Values from experiment

## PbMo6Se8 (R-3, Chevrel phase, average of four intracluster distances, for Mo-Se)
Experimental results
bond length: 2.577 Å

## Bi2Ge3Te6 (R3m, film, for Ge-Te)
Experimental results
bond length: 2.99 Å

## Cu0.951Zn0.049 (Fm-3m, fcc, average over the disordered alloy)
Experimental results
bond length: 2.564 Å

## Ti3S4 (R-3m, powder, shortest, partially occupied Ti site, for Ti-S)
Experimental results
bond length: 2.26 Å

## CuBr2 (four short bonds, for Cu-Br)
Experimental results
bond length: 2.4 Å

## (PNF2)4 (P21/c, monoclinic, mean, for P-F)
Experimental results
bond length: 1.514 Å

## Bi2Se3 (to outer Se(I) layer, for Bi-Se)
Experimental results
bond length: 2.86 Å

## CoS2 (Pa-3, pyrite, for S-S)
Experimental results
bond length: 2.112 Å

## Bi0.34Ca2.66Fe3.67V1.33O12 (Ia-3d, garnet, tetrahedral mixed site average, for (Fe,V)-O)
Experimental results
bond length: 1.798 Å

## BeP2 (for P-P)
Experimental results
bond length: 2.15 Å

## NbC (fcc, NbC1-x, for Nb-C)
Experimental results
bond length: 2.2355 Å

## K3Cu2F7 (I4/mmm, Sr3Ti2O7 type, for Cu-F)
Experimental results
bond length: 1.9 Å

## AsCl5 (equatorial bond, one of two lengths, for As-Cl)
Experimental results
bond length: 2.119 Å

## (YS)1.23NbS2 (misfit layer, for Nb-S)
Experimental results
bond length: 2.47 Å

## MgSO4(H2O)4 (water H2O(3), second H, for O-H)
Experimental results
bond length: 0.989 Å

## Mn(HSeO4)2 (mean, O is hydrogen-bond acceptor, for Se-O)
Experimental results
bond length: 1.639 Å